Reported measurements

As measured, FeO(OH) (Pnma, at 546 nm, goethite, R1, lower reflectance of anisotropic section, in air) is found to have a reflectance of 16 %.
PdBiTe (P213, at 540 nm, michenerite) was studied experimentally, and its reflectance equals 58 %.